Some typical values of the band-gap energy are 2.6 eV for AgBr, 0.6 eV for AgTlTe2, 0 eV for Ag3Sb and 1.8 eV for Ag3SbS3.